Laboratory data

compound, source, melting point [°C]
La2O3 (La2O3 type), lab-measured, 2320
Na2B6O10, lab-measured, 720
Na6Mg(SO4)4, lab-measured, 800
KH2PO4 (tetragonal), lab-measured, 256
Pd4Si (incongruent), lab-measured, 950
"Ga2Te3 (P63mc, β, wurtzite type)", lab-measured, 790
NbF5, lab-measured, 78
BeO (whisker), lab-measured, 2570
"NaHg2 (P6/mmm, aluminium boride type)", lab-measured, 353
NaSnF3, lab-measured, 265
"Y3Fe5O12 (Ia-3d, garnet, incongruent, approximate)", lab-measured, 1560
Ce2O3, lab-measured, 2230